[lab-measured] K0.25Na0.75NbO3 (tetragonal to cubic transition): ferroelectric Curie temperature = 396 °C
[lab-measured] LiNbO3 (congruent-grown): ferroelectric Curie temperature = 1145 °C
[lab-measured] Bi0.36Sc0.36Pb0.64Ti0.64O3 (ceramic, perovskite, morphotropic phase boundary): ferroelectric Curie temperature = 450 °C
[lab-measured] NaVO3 (ferroelectricity marked uncertain): ferroelectric Curie temperature = 380 °C